Experimental results

Researchers measured PdS and found that its cohesive energy is 724 kJ/mol.

Researchers measured Pb (atomization enthalpy of standard state, 298 K) and found that its cohesive energy is 195 kJ/mol.

When Hf (enthalpy of atomization at 298.15 K, 298.15 K) is measured, the cohesive energy is 619 kJ/mol.

When Mo (enthalpy of atomisation, 298 K) is measured, the cohesive energy is 659 kJ/mol.